Values from experiment

compound, source, formation enthalpy [kcal/mol]
"CoBr2(NH3)2 (rose, 298 K)", measured, -116
NaO2 (298 K), measured, -62
PuBe13 (298 K), measured, -36
SnO (298 K), measured, -68
CuBr (298 K), measured, -27
GeF2 (298 K), measured, -157
RbF (298 K), measured, -133
N2H6Cl2 (solid), measured, -94